Experimental results

## SiO2 (amorphous, low-temperature limit)
Experimental results
Debye temperature: 492 K

## Li (Im-3m, bcc)
Experimental results
Debye temperature: 363 K